Reported measurements

Sr3Ti2O7 (layered perovskite) was studied experimentally, and its band gap equals 3.2 eV.

SrTa2O6 (orthorhombic) was studied experimentally, and its band gap equals 4.4 eV.